Experimental results

compound, source, density [g/cm³]
"Pu (γ, face-centered orthorhombic, phase stable about 200-310 C)", experimental, 17.14
"Cr2GeC (P63/mmc, H-phase)", experimental, 6.86
"KMg3(AlSi3O10)(OH)2 (phlogopite, printed as specific gravity)", experimental, 2.86
K3Cr(CN)6 (P21/c), experimental, 1.71
"Mn3O4 (I41/amd, hausmannite)", experimental, 4.76
"CsCeSiS4 (orthorhombic, X-ray density)", experimental, 3.656
"AgPbSb3S6 (andorite VI (senandorite), orthorhombic, calculated from X-ray cell)", experimental, 5.456
CaBr2 (298 K), experimental, 3.38
"Y1.32Pb1.68Ge1.67Se7 (hexagonal, calculated from X-ray cell)", experimental, 6.092
Gd2O3 (291 K), experimental, 7.407
"Cr (Im-3m, bcc)", experimental, 7.16
"YbNi5 (P6/mmm, CaCu5 type, X-ray density from lattice constants)", experimental, 9.65
MgSO4(MgO)5(H2O)8 (magnesium oxysulphate), experimental, 2.3
KInSnS4 (hexagonal), experimental, 3.249
"BaAl2(PO4)2(OH)2 (jagowerite, calculated from X-ray cell)", experimental, 4.05
NH3BH3, experimental, 0.74
"Nd (given as specific gravity, 293 K)", experimental, 7.004
Fe0.512Ni0.488, experimental, 8.22
Nb (annealed sheet), experimental, 8.55
"SiO2 (amorphous, film, thermally grown oxide on Si)", experimental, 2.2
ThS2.5 (tetragonal), experimental, 6.92
"Na(NH4)H(PO4)(H2O)4 (stercorite, 298 K)", experimental, 1.615
"CuBiS2 (Pnma, emplectite, calculated from X-ray cell)", experimental, 6.429
"MgF2 (P42/mnm, sellaite, given as specific gravity)", experimental, 3.15